Experimental results

As measured, Al0.24Ga0.76N (film, A1, along c) is found to have a zone-centre TO phonon of 550.7 cm⁻¹. BaF2 (Fm-3m, fluorite, 80 K) was studied experimentally, and its zone-centre TO phonon equals 189 cm⁻¹. As measured, GaN (P63mc, wurtzite, E1) is found to have a zone-centre TO phonon of 560 cm⁻¹. As measured, KI (300 K) is found to have a zone-centre TO phonon of 101.8 cm⁻¹.